composition & method & band gap [eV] \\
\hline
CdI2 (hexagonal) & experiment & 3.47 \\
Cu3LuS3 (P-3, trigonal, thermal gap from conductivity, conductivity) & experiment & 1.5 \\